Reported measurements

## C (Fd-3m, diamond, triply degenerate, no LO-TO splitting)
Experimental results
zone-centre TO phonon: 1332 cm⁻¹

## PbSe (Fm-3m, NaCl type)
Experimental results
zone-centre TO phonon: 39 cm⁻¹

## ZnSe (F-43m, zincblende, 298 K)
Experimental results
zone-centre TO phonon: 209 cm⁻¹

## AlAs (cubic, 298 K)
Experimental results
zone-centre TO phonon: 361.7 cm⁻¹

## ZnO (P63mc, film, wurtzite, E1)
Experimental results
zone-centre TO phonon: 404.08 cm⁻¹

## C (film, diamond, CVD-grown)
Experimental results
zone-centre TO phonon: 1332.2 cm⁻¹

## SrCl2 (Fm-3m, fluorite)
Experimental results
zone-centre TO phonon: 141 cm⁻¹

## NaCl (infrared absorption maximum, rounded value)
Experimental results
zone-centre TO phonon: 160 cm⁻¹